## Ir (fcc)
Lab-measured results
Debye temperature: 420 K

## Dy
Lab-measured results
Debye temperature: 210 K

## Pb0.884Cd0.116Te (powder, average of cation and anion sublattice values from atomic displacements, diffraction)
Lab-measured results
Debye temperature: 137 K

## Li (6Li isotope; from measurements near half the Debye temperature)
Lab-measured results
Debye temperature: 367 K

## Ag (fitted to electrical resistivity, resistivity)
Lab-measured results
Debye temperature: 220 K

## NaCl (mostly from very low temperature heat capacity, calorimetric)
Lab-measured results
Debye temperature: 308 K

## Yb (low temperature limit)
Lab-measured results
Debye temperature: 120 K

## Ti (fit where Cv is about half the Dulong-Petit value, calorimetric)
Lab-measured results
Debye temperature: 380 K

## ZnTe (cubic, effective Debye temperature, diffraction)
Lab-measured results
Debye temperature: 180 K

## Mg2Sn (Fm-3m)
Lab-measured results
Debye temperature: 240 K

## C (Fd-3m, diamond, approximate, from heat capacity fit, calorimetric)
Lab-measured results
Debye temperature: 1860 K

## Cs (Im-3m, bcc)
Lab-measured results
Debye temperature: 39 K

## Ba8Ga16Si30 (type-I clathrate, diffraction)
Lab-measured results
Debye temperature: 336 K

## NdB6 (diffraction)
Lab-measured results
Debye temperature: 650 K

## C (Fd-3m, diamond, from elastic constants, T to 0 K, elastic)
Lab-measured results
Debye temperature: 2240 K

## Bi
Lab-measured results
Debye temperature: 120 K

## Eu0.96Fe4Sb12 (Im-3, filled skutterudite, fitted together with an Einstein mode, calorimetric)
Lab-measured results
Debye temperature: 348 K

## CdSnAs2 (chalcopyrite, calorimetric, 290 K)
Lab-measured results
Debye temperature: 195 K

## Ce2Mg3(NO3)12(H2O)24
Lab-measured results
Debye temperature: 60 K

## Na (P63/mmc, hcp, calorimetric)
Lab-measured results
Debye temperature: 159 K

## Li (Im-3m, bcc, calorimetric)
Lab-measured results
Debye temperature: 335 K

## Yb (Fm-3m, fcc, diffraction, 298 K)
Lab-measured results
Debye temperature: 109 K

## Ag (from elastic constants, elastic)
Lab-measured results
Debye temperature: 212 K

## Si (bulk value)
Lab-measured results
Debye temperature: 640 K